Reported measurements

## Zn2SiO4 (modified spinel)
Measured results
unit cell: a = 5.74 Å, b = 11.504 Å, c = 8.395 Å